{"formula": "InI3 (yellow, monoclinic)", "source": "experimental", "monoclinic angle β [°]": 107.69}
{"formula": "Fe5Se6 (monoclinic, ordered)", "source": "experimental", "monoclinic angle β [°]": 90.2}
{"formula": "CaSO4(H2O)2 (gypsum, A2/n setting)", "source": "experimental", "monoclinic angle β [°]": 113.83}
{"formula": "Cu3(OH)2(CO3)2 (azurite)", "source": "experimental", "monoclinic angle β [°]": 92.45}
{"formula": "SbI3 (β)", "source": "experimental", "monoclinic angle β [°]": 109.93}
{"formula": "As2O3 (claudetite)", "source": "experimental", "monoclinic angle β [°]": 94.27}
{"formula": "CoRb2(PO3)4 (P21/n setting)", "source": "experimental", "monoclinic angle β [°]": 102.02}
{"formula": "FeAsS (arsenopyrite, B-centred pseudo-orthorhombic eight-molecule cell)", "source": "experimental", "monoclinic angle β [°]": 90}
{"formula": "Sb2.16As0.84S2 (pääkkönenite)", "source": "experimental", "monoclinic angle β [°]": 115.25}
{"formula": "Ca2Al4Si12O32(H2O)10 (goosecreekite)", "source": "experimental", "monoclinic angle β [°]": 105.44}
{"formula": "YNbO4 (fergusonite (monoclinic), synthetic sample, C2/c setting)", "source": "experimental", "monoclinic angle β [°]": 134.07}
{"formula": "BaAl2Si6O16(H2O)5 (Ba analog of brewsterite, natural, New York, minor Sr)", "source": "experimental", "monoclinic angle β [°]": 94.47}
{"formula": "TmP5O14 (monoclinic II)", "source": "experimental", "monoclinic angle β [°]": 91.25}
{"formula": "Na2Ca3B5O8(OH)2(SO4)2Cl (heidornite)", "source": "experimental", "monoclinic angle β [°]": 93.5}
{"formula": "NaBSi2O5(OH)2 (searlesite)", "source": "experimental", "monoclinic angle β [°]": 93.95}
{"formula": "NH4FeBP2O8(OH) (monoclinic)", "source": "experimental", "monoclinic angle β [°]": 102.05}
{"formula": "Cs0.33MoO3 (monoclinic red bronze)", "source": "experimental", "monoclinic angle β [°]": 94.37}
{"formula": "Sb3Cl11F4", "source": "experimental", "monoclinic angle β [°]": 103.96}
{"formula": "K2Mo3O10", "source": "experimental", "monoclinic angle β [°]": 99.1}
{"formula": "Na1.5SmGeSe4.25 (monoclinic, 100 K)", "source": "experimental", "monoclinic angle β [°]": 103.04}
{"formula": "KNdGeS4 (monoclinic)", "source": "experimental", "monoclinic angle β [°]": 107.8}
{"formula": "In2NiMnO6 (double perovskite)", "source": "experimental", "monoclinic angle β [°]": 90.13}
{"formula": "Pb2O(MoO4) (lanarkite type)", "source": "experimental", "monoclinic angle β [°]": 114}
{"formula": "Fe5C2", "source": "experimental", "monoclinic angle β [°]": 97.74}
{"formula": "PuF4 (ZrF4 type)", "source": "experimental", "monoclinic angle β [°]": 126.16}
{"formula": "LiAs (monoclinic)", "source": "experimental", "monoclinic angle β [°]": 117.4}
{"formula": "Eu3Al2P4 (200 K)", "source": "experimental", "monoclinic angle β [°]": 90.607}
{"formula": "ZrI2 (α)", "source": "experimental", "monoclinic angle β [°]": 95.66}
{"formula": "K2TcN(S2CO)2(H2O)2 (P21/n setting)", "source": "experimental", "monoclinic angle β [°]": 90.94}
{"formula": "HfO2 (monoclinic)", "source": "experimental", "monoclinic angle β [°]": 99.216}
{"formula": "CaCO3(H2O)6 (ikaite)", "source": "experimental", "monoclinic angle β [°]": 110.5}
{"formula": "Al3(UO2)(PO4)3(OH)2(H2O)13 (moreauite, monoclinic)", "source": "experimental", "monoclinic angle β [°]": 92}